Q: What piezoelectric coefficient e33 has been measured for PbZr0.5Ti0.5O3 (ceramic, tetragonal, poled pure ceramic, low temperature, derived from measured d constants)?
A: 11.9 C/m².

Q: What piezoelectric coefficient e33 has been measured for (Pb0.94Sr0.06)(Ti0.47Zr0.53)O3 (ceramic, poled)?
A: 15.1 C/m².

Task: give the experimental result for Ba2NaNb5O15 (orthorhombic, 296 K).
Answer: piezoelectric coefficient e33 4.3 C/m²

Task: give the experimental result for AlN (P63mc, film, wurtzite, epitaxial on sapphire).
Answer: piezoelectric coefficient e33 1.55 C/m²